| compound | cohesive energy [kJ/mol], experimental |
|---|---|
| Cr (Im-3m, A2 (bcc), enthalpy of sublimation at 298 K, 298 K) | 397.5 |